Laboratory data

composition & method & breakdown field [MV/cm] \\
\hline
SiC (6H) & experiment & 2 \\
SiO2 (amorphous, film, PECVD, on GaN) & experiment & 2.5 \\
SiO2 (amorphous, film, deposited from Si(OC2H5)4 at 700 C) & experiment & 10 \\
Si3N4 (amorphous, film, LPCVD at 700-800 C, contains 4-8 at% H) & experiment & 10 \\
BeO (ceramic) & experiment & 0.096 \\
Hf0.3Zr0.7O2 (film, 9.2 nm thick, ALD on TiN/SiO2/Si) & experiment & 4.35 \\
Ta2O5 (amorphous, film, approximate, slightly oxygen-deficient) & experiment & 4 \\
NaF (at 1060 nm, optical breakdown, 30 ps Nd:YAG laser pulses) & experiment & 10.77 \\
Ta2O5 (298 K) & experiment & 1 \\
MgO (film, forward bias at 5 mA/cm2, deposited at 100 C on n-GaN with RF oxygen plasma) & experiment & 2.3 \\
Si (approximate critical field, doping-dependent) & experiment & 0.2 \\
ZrO2 (film, wet anodized) & experiment & 4 \\
Al2O3 (polycrystal, about 500 ppm SiO2 added) & experiment & 0.143 \\
NaCl (0.8:8000 us impulses, graphite cathode, polished, annealed, mean, 293 K) & experiment & 1.06 \\
SiO2 (amorphous, film, mean value, thin oxide grown by rapid thermal oxidation, MIS capacitor) & experiment & 10.1 \\
InP & experiment & 0.7 \\